According to lab measurements, (BiFeO3)0.71(BaTiO3)0.29 (ceramic) has a static permittivity of 766.
In the laboratory, ZnO shows a static permittivity of 8.75.
According to lab measurements, CdS (298 K) has a static permittivity of 9.5.
According to lab measurements, SiO2 (amorphous, at 9.4 GHz, 873 K) has a static permittivity of 3.86.
In the laboratory, BaNd0.4Sm1.6Ti5O14 (ceramic, at microwave frequency) shows a static permittivity of 63.2.
According to lab measurements, HfO2 (film, gate film on GaN, annealed at 600 C for 20 min) has a static permittivity of 17.
According to lab measurements, LiTaO3 (low frequency, unclamped, in the basal plane) has a static permittivity of 51.
According to lab measurements, PbF2 (cubic) has a static permittivity of 29.3.